[experimental] Ni: bulk modulus = 181 GPa